Measured properties

LaB6 ((346) face, clean, bulk B/La = 5.86, 298 K) | measured | work function 2.9 eV
Ag (Fm-3m, fcc) | measured | work function 4.3 eV
ThC2 (film, from Richardson plot, thick coating) | measured | work function 3.5 eV
W (Im-3m, bcc) | measured | work function 4.55 eV
NiSi | measured | work function 4.84 eV
Sn (mean of literature values) | measured | work function 4.11 eV
W ((227) face) | measured | work function 4.43 eV
Ti (thermal work function) | measured | work function 4.16 eV
Cd (film, deposited at 77 K, annealed) | measured | work function 4.08 eV
Mo2C | measured | work function 4.74 eV
ThN | measured | work function 3.1 eV
ZrO2 (2000 K) | measured | work function 3.9 eV
BeO | measured | work function 4.7 eV
Ni (Richardson constant phi_0, extrapolated to 0 K) | measured | work function 5 eV
Ba | measured | work function 2.5 eV
Cu | measured | work function 4.51 eV
GaN | measured | work function 4.1 eV
Cu ((111) face) | measured | work function 5 eV
W (polycrystal, pure tungsten thermionic emitter) | measured | work function 4.52 eV
Tl (polycrystal, flagged as not well substantiated) | measured | work function 3.84 eV
Mn | measured | work function 4.14 eV
Ti5Si3 | measured | work function 3.71 eV
Pt (polycrystal, from Richardson plot) | measured | work function 5.32 eV
LaB6 | measured | work function 2.68 eV
Sb (film, deposited at 77 K, unannealed) | measured | work function 4.49 eV
C (approximate) | measured | work function 4.36 eV
Ba (polycrystal) | measured | work function 2.49 eV
Os (polycrystal, from Richardson plot) | measured | work function 5.93 eV
Cr (film, polycrystalline film) | measured | work function 4.5 eV
W ((221) face, 298 K) | measured | work function 4.35 eV
Re (Richardson plot value with fitted A) | measured | work function 5.07 eV
Ir (polycrystal, 1300 to 2100 K) | measured | work function 5.27 eV